The bandgap is 3.0 eV for TiO2 (rutile) and 3.1 eV for CsMoO3(IO3).